Rb2Co(SO4)2(H2O)6 (at 589 nm, monoclinic Tutton's salt) by measurement -> birefringence 0.0155
SiO2 (at 589 nm, α-quartz) by measurement -> birefringence 0.009
Al2O3 (at 650 nm, sapphire) by measurement -> birefringence 0.008
Al2Si2O5(OH)4 (at 589 nm, kaolinite) by measurement -> birefringence 0.007
ZrSiO4 (at 589 nm, zircon, high type) by measurement -> birefringence 0.059
MgSiO3 (at 589 nm, clinoenstatite) by measurement -> birefringence 0.009
ZrSiO4 (at 589 nm, zircon) by measurement -> birefringence 0.053
KAlSi3O8 (at 589 nm, sanidine) by measurement -> birefringence 0.006
KCa4Si8O20F(H2O)8 (at 589 nm, apophyllite, uniaxial positive) by measurement -> birefringence 0.002
YVO4 (at 589 nm, positive uniaxial) by measurement -> birefringence 0.2268
BaBe2Si2O7 (barylite) by measurement -> birefringence 0.013
Al2Be3Si6O18 (beryl, emerald, natural gem with Cr and V traces) by measurement -> birefringence 0.006